Values from experiment

- TeSb2F14 (mean within TeF3 cation, for Te-F): bond length (lab-measured) 1.84 Å
- Be3P2 (cubic, anti-Mn2O3 type, for Be-P): bond length (lab-measured) 2.2 Å
- KF (Fm-3m, rock-salt, for K-F, 288 K): bond length (lab-measured) 2.665 Å
- RbGe2In0.5As3.5 (Ge(1)/In(1)-As(1), metal site half Ge half In, for Ge-As): bond length (lab-measured) 2.483 Å